## ScI3
Lab-measured results
heat of fusion: 75 kJ/mol

## PbBr2 (orthorhombic)
Lab-measured results
heat of fusion: 16.44 kJ/mol

## CaBr2
Lab-measured results
heat of fusion: 29.08 kJ/mol

## P (P4 (white))
Lab-measured results
heat of fusion: 0.627 kJ/mol

## Na2SO4
Lab-measured results
heat of fusion: 24 kJ/mol

## CaMgSi2O6 (C2/c, diopside)
Lab-measured results
heat of fusion: 138.1 kJ/mol

## InSb
Lab-measured results
heat of fusion: 47.76 kJ/mol

## Al
Lab-measured results
heat of fusion: 10.83 kJ/mol